[experimental] Mg0.9865In0.0135 (P63/mmc, hcp, adiabatic, 298 K): elastic constant C44 = 16.25 GPa
[experimental] NaI (Fm-3m, rocksalt, low-temperature limit): elastic constant C44 = 7.9 GPa
[experimental] Ge (Fd-3m, diamond, 298 K): elastic constant C44 = 66.9 GPa
[experimental] TiN (film, cubic, epitaxial single-crystal film on MgO(001)): elastic constant C44 = 163 GPa